compound & method & optical gap [eV] \\
\hline
Ge0.07GaN (P63mc, film, 1.3e+18 carriers per cm³, wurtzite, direct, n-type, sputtered at 400 C, 120 W, UV-Vis absorption, 298 K) & experiment & 3.0 \\
ZrScMo2VO12 (Pbcn, orthorhombic, approximate, higher of two absorption gaps reported, UV-vis absorption, 298 K) & experiment & 2.3 \\
ZnSe (film, direct; evaporated, substrate at 200-350 C, Tauc plot) & experiment & 2.6 \\
ZnO (film, B-doped, CVD film) & experiment & 3.2 \\
Si (amorphous, film, hydrogenated a-Si, glow-discharge deposited, direct-gap-like absorption) & experiment & 1.6 \\
V2O5 & experiment & 2.3 \\
BiSCl (E parallel to c, along c) & experiment & 1.9 \\
As2Te3 (amorphous, extrapolated to 0 K, optical absorption, 0 K) & experiment & 1.0 \\
Y2O3 & experiment & 5.8 \\
Ga2O3 (C2/m, β, direct absorption edge, E parallel to a*, Mg-doped, (010) crystal, polarized transmittance, along a*, 298 K) & experiment & 4.6 \\
Si0.945H0.055 (amorphous, film, a-Si:H, 5.5% H, LPCVD at 475 C, Tauc plot) & experiment & 1.5 \\
In2Te3 (α, 300 K) & experiment & 1.0 \\